Experimental results

composition	electron mobility (measured) [cm²/(V s)]
SiC (F-43m, cubic, zincblende, best value to date)	1100